Experiments find that Ba0.95Ca0.05Ti0.95Zr0.03Sn0.02O3 (orthorhombic perovskite, coexists with tetragonal phase, 298 K) has a unit cell of a = 3.996 Å, b = 5.667 Å, c = 5.679 Å.

Experiments find that TiO2 (ramsdellite TiO2(R)) has a unit cell of a = 4.902 Å, b = 9.459 Å, c = 2.958 Å.

Experiments find that BaCrO3 (R-3m, 12R) has a unit cell of a = 5.662 Å, c = 27.752 Å.

Experiment gives SiC (R3m, 15R, 300 K) a unit cell of a = 3.072 Å, c = 37.7 Å.

Experiment gives WB (tetragonal) a unit cell of a = 3.1 Å, c = 17 Å.

Experiments find that Ge30P16Te8 (Pm-3n, type I clathrate) has a unit cell of a = 10.338 Å.

Experiment gives SiS2 (orthorhombic) a unit cell of a = 5.611 Å, b = 5.541 Å, c = 9.569 Å.

Experiments find that BaTiO3 (tetragonal perovskite) has a unit cell of a = 3.994 Å, c = 4.033 Å.